According to lab measurements, Na2CrO4(H2O)10 (P21/c) has a density of 1.483 g/cm³.

In the laboratory, Sm4S3(Si2O7) (calculated from the X-ray cell) shows a density of 5.891 g/cm³.

In the laboratory, NaAlSiO4 (nephelite, 294 K) shows a density of 2.619 g/cm³.

In the laboratory, PbTlAs5S9 (Pbca, hutchinsonite, calculated from cell) shows a density of 4.58 g/cm³.

According to lab measurements, Ca2SiO4 (hexagonal (belite)) has a density of 3.04 g/cm³.

According to lab measurements, Mn3Ga2Ge3O12 (Ia-3d, garnet) has a density of 5.42 g/cm³.

In the laboratory, S (293 K) shows a density of 2.046 g/cm³.

According to lab measurements, ZrC (film, protective coating) has a density of 6.7 g/cm³.